Experimental results

[measured] Al (Fm-3m, fcc, 273 to 373 K): linear thermal expansion coefficient = 23.5 10⁻⁶/K
[measured] CsBr (cubic): linear thermal expansion coefficient = 48 10⁻⁶/K
[measured] Au (mean, from total elongation 0-100 °C, 273 to 373 K): linear thermal expansion coefficient = 14.2 10⁻⁶/K
[measured] Ca(PO3)2 (amorphous, melt-quenched glass, nominal batch composition, 323 to 393 K): linear thermal expansion coefficient = 10.22 10⁻⁶/K